Values from experiment

- GdCo4 (amorphous, film, uniaxial Ku, annealed in magnetic field): magnetic anisotropy constant (lab-measured) 0.011 MJ/m³
- BaCo2Fe16O27 (W-type hexaferrite, uniaxial constant K1' of hexagonal crystal, 298 K): magnetic anisotropy constant (lab-measured) -0.19 MJ/m³
- Pr2Fe14B (298 K): magnetic anisotropy constant (lab-measured) 5.5 MJ/m³
- CuFe2O4 (spinel, slow cooled): magnetic anisotropy constant (lab-measured) -0.006 MJ/m³
- Ni (fcc, K1, 298 K): magnetic anisotropy constant (lab-measured) -0.0045 MJ/m³
- BaFe18O27 (uniaxial Ku1, 83 K): magnetic anisotropy constant (lab-measured) 0.35 MJ/m³
- CuFe2O4 (cubic ferrite, 77 K): magnetic anisotropy constant (lab-measured) -0.021 MJ/m³